The conduction band of copper(II) niobate (CuNb2O6) lies around 1.9 eV above its valence band. CuY3GeS7 (Eg = 2.12 eV) is a semiconductor.